Measured properties

## Mn (β, 273 K)
Experimental results
resistivity: 91 μΩ cm

## Au (conductivity, high purity, 300 K)
Experimental results
resistivity: 2.35 μΩ cm

## Nb0.75Ti0.25 (arc-melted, cold rolled, annealed 70 h at 1000 C, water quenched, 300 K)
Experimental results
resistivity: 35 μΩ cm

## Cr (polycrystal, sintered at 1400 C in hydrogen, 6.95 g/cm3, 323 K)
Experimental results
resistivity: 15.3 μΩ cm

## Mo (293 K)
Experimental results
resistivity: 5.632 μΩ cm

## NbN (cubic)
Experimental results
resistivity: 58 μΩ cm

## Ba (295 K)
Experimental results
resistivity: 38.5 μΩ cm

## Ba (conductivity, 298 K)
Experimental results
resistivity: 38.5 μΩ cm

## VC (cubic)
Experimental results
resistivity: 65 μΩ cm

## MoO2
Experimental results
resistivity: 298.1 μΩ cm

## Be (polycrystal, 273 K)
Experimental results
resistivity: 2.7 μΩ cm

## Al (298 K)
Experimental results
resistivity: 2.76 μΩ cm

## Ru (hcp, 293 K)
Experimental results
resistivity: 7.62 μΩ cm

## Ta (298 K)
Experimental results
resistivity: 13.5 μΩ cm

## Co (273 K)
Experimental results
resistivity: 5.06 μΩ cm

## Pt (80 K)
Experimental results
resistivity: 1.922 μΩ cm